Measured properties

[measured] FeAs2 (lollingite): density = 7.4 g/cm³
[measured] ZnO (zincite): density = 5.67 g/cm³